Reported measurements

composition, source, magnetic order
Y2BaCuO5 (green phase), experimental, antiferromagnetic
"NiSO4 (Cmcm, powder, orthorhombic Cmcm)", experimental, antiferromagnetic
"BaCoF4 (Cmc21, orthorhombic Cmc2_1)", experimental, antiferromagnetic
"LaMnO3 (perovskite, A-type, stoichiometric)", experimental, antiferromagnetic
"PdMnF6 (VF3 type, cation-disordered)", experimental, antiferromagnetic
"BiFeO3 (R3c, G-type, canted, with long-period spin cycloid)", experimental, antiferromagnetic
"LaRh6B4 (hexagonal, itinerant electron)", experimental, ferromagnetic
"Cs2Fe4Se5 (√5×√5 Fe-vacancy superlattice, block-checkerboard, spins along c)", experimental, antiferromagnetic
RbFeS2, experimental, antiferromagnetic
Rb2FeCl5(H2O) (orthorhombic), experimental, antiferromagnetic
Fe70Cr10P13C7 (amorphous), experimental, ferromagnetic
FeMnO3, experimental, ferrimagnetic
"CeInAg2 (Fm-3m, L21 type (Heusler))", experimental, antiferromagnetic
Ni2FeGa, experimental, ferromagnetic
"PrCo2Si2 (I4/mmm, body-centered tetragonal)", experimental, antiferromagnetic
"Mn0.96Cu0.04Sb (P63/mmc, powder, NiAs type)", experimental, ferromagnetic
Pr0.85Gd0.15B4, experimental, ferromagnetic
"La2CuO4 (orthorhombic, slightly oxygen-deficient, La2CuO4-y)", experimental, antiferromagnetic
"BiFeO3 (G-type with spiral spin cycloid, weak ferromagnetism)", experimental, antiferromagnetic
ErNi2Si2, experimental, antiferromagnetic
Tb(OH)3 (Er-doped crystal), experimental, ferromagnetic
Mn1.46Ga0.54O3, experimental, antiferromagnetic
"Mn1.90Cu0.10Sb (P4/nmm, Mn2Sb type, tetragonal, ferrimagnetic above exchange inversion temperature)", experimental, antiferromagnetic
"MnCO3 (R-3c, slightly canted, weak ferromagnetic moment in basal plane)", experimental, antiferromagnetic